Experiment gives GaN (P63mc, wurtzite, direct, unstrained, exciton position) a band gap of 3.44 eV.
Experiment gives InAs (F-43m, zincblende, direct, 4 K) a band gap of 0.42 eV.
Experiments find that Fe2O3 (film, indirect, film reactively sputtered onto iron metal) has a band gap of 2.05 eV.
Experiments find that SiO2 has a band gap of 10.0 eV.
Experiment gives BN (hexagonal, approximate) a band gap of 6.0 eV.
Experiment gives InAs0.38Sb0.62 (300 K) a band gap of 0.1 eV.
Experiments find that Ga0.5In0.5Sb (300 K) has a band gap of 0.36 eV.
Experiments find that K2PbBrGa7S12 (orthorhombic) has a band gap of 2.49 eV.
Experiment gives Cs2ZnSn3S8 (α, monoclinic) a band gap of 2.82 eV.
Experiment gives SiC (α, 0 K) a band gap of 3.03 eV.
Experiment gives SrCu2O2 (direct) a band gap of 3.3 eV.
Experiment gives AlAs (extrapolated to 0 K, Varshni fit, 0 K) a band gap of 2.24 eV.
Experiment gives ZnO (film, hexagonal, electrodeposited, annealed in air at 500 C, 298 K) a band gap of 3.27 eV.
Experiment gives Ru2Ge3 (low-temperature, thermal gap) a band gap of 0.52 eV.
Experiments find that Ga0.22In0.78As0.48P0.52 (2e+18 carriers per cm³, p-type) has a band gap of 1.04 eV.
Experiment gives SiC (P63mc, 4H, indirect, polarisation average, 298 K) a band gap of 3.23 eV.
Experiment gives InSb (direct, detector operated at 30 K) a band gap of 0.23 eV.
Experiment gives Cs2Hg6S7 (P42nm, tetragonal) a band gap of 1.63 eV.
Experiment gives ZnO (P63mc, film, wurtzite) a band gap of 3.27 eV.
Experiments find that YVO4 (host of activated phosphor) has a band gap of 3.5 eV.
Experiment gives Al2O3 (film, atomic layer deposited, approximate value) a band gap of 6.5 eV.
Experiments find that InP (direct, optical absorption, 298 K) has a band gap of 1.29 eV.
Experiments find that ZnGeP2 (300 K) has a band gap of 2.1 eV.
Experiment gives CdS (P63mc, wurtzite, direct, 298 K) a band gap of 2.53 eV.
Experiment gives GaN (P63mc, wurtzite, conduction band minimum at Gamma, 300 K) a band gap of 3.39 eV.
Experiments find that CdTe (F-43m, zincblende, direct, liquid-helium temperature, 4 K) has a band gap of 1.61 eV.
Experiment gives Si (Fd-3m, diamond structure, indirect) a band gap of 1.1 eV.
Experiments find that Si (rounded to two digits, 298 K) has a band gap of 1.1 eV.
Experiment gives Ga2O3 a band gap of 4.3 eV.
Experiment gives GaAs (0 K) a band gap of 1.53 eV.
Experiments find that ZnS (cubic, direct) has a band gap of 3.8 eV.
Experiments find that Cs3Bi2I6Br3 has a band gap of 2.05 eV.